Reported measurements

formula, source, linear thermal expansion coefficient [10⁻⁶/K]
Zr, measured, 5.58
BeO (average value), measured, 9
TaC (1473 K), measured, 7.3
InSb (100 K), measured, 2.76
"SnO2 (in the basal plane, 300 to 680 K)", measured, 4.3
"SiO2 (amorphous, fibers)", measured, 0.55
"SiO2 (α-quartz, in the basal plane)", measured, 13.37
"Lu2W3O12 (orthorhombic, along c, 473 to 1073 K)", measured, -5.74
"Co (Fm-3m, fcc, 703 K)", measured, 14.2
"ZnGeP2 (tetragonal, along c)", measured, 5
"BeO (P63mc, bromellite, directional average, 300 K)", measured, 6.32
"CaAl4O7 (ceramic, mean coefficient up to the stated temperature, 373 K)", measured, 1.2
Cu, measured, 17.14
"PbMoO4 (I41/a, powder, scheelite, along c, 303 K)", measured, 20.35
"MgO (ceramic, 288 to 1273 K)", measured, 12.7
Cu (373 K), measured, 16.4
"YAlO3 (along c, 300 K)", measured, 8.7
"Si (cubic, 300 K)", measured, 2.56
LiZr2(PO4)3 (73 to 773 K), measured, -4
"Hg (solid, 150 K)", measured, 41.2
"Cu3(CO3)2(OH)2 (azurite, in (010) plane, 31.5 deg from c, along principal axis III, 298 K)", measured, -0.98
NaClO3 (307.4 K), measured, 44.92
"AlN (ceramic, 238 K)", measured, 2.3
Si (300 K), measured, 2.57